According to lab measurements, Th (low-temperature limit (0 K)) has a Debye temperature of 165 K.
According to lab measurements, Al (fit to heat capacity over whole temperature range, calorimetric) has a Debye temperature of 380 K.
According to lab measurements, Li(NH3)4 (temperature-independent limit not reached, calorimetric) has a Debye temperature of 55 K.
According to lab measurements, Pd (Fm-3m, fcc, from specific heat between θ/2 and θ, calorimetric) has a Debye temperature of 290 K.
According to lab measurements, Zn (calorimetric) has a Debye temperature of 328 K.
In the laboratory, Al (low temperature limit) shows a Debye temperature of 428 K.
According to lab measurements, ZrN (Fm-3m, B1, computed per mole of metal atoms, not per mole of all atoms, calorimetric) has a Debye temperature of 515 K.
In the laboratory, As (from liquid-helium-range heat capacity, calorimetric) shows a Debye temperature of 282 K.
In the laboratory, RbGa(SO4)2(H2O)12 (counted per ion, not per atom, elastic) shows a Debye temperature of 135 K.
According to lab measurements, Fe2O3 has a Debye temperature of 660 K.
According to lab measurements, Mn (α, calorimetric, 0 K) has a Debye temperature of 418 K.
In the laboratory, LiBaF3 (cubic, from room-temperature elastic constants, Hill average, elastic, 293 K) shows a Debye temperature of 417.9 K.
According to lab measurements, Ta (calorimetric) has a Debye temperature of 231 K.
In the laboratory, As2Se3 (amorphous, glass, from Cp-T curves up to Tg, ±50 K, calorimetric) shows a Debye temperature of 350 K.
According to lab measurements, Si (low-temperature limit) has a Debye temperature of 652 K.
In the laboratory, NbC0.845 (Fm-3m, B1, disordered; acoustic modes only, half the atoms counted, calorimetric) shows a Debye temperature of 325 K.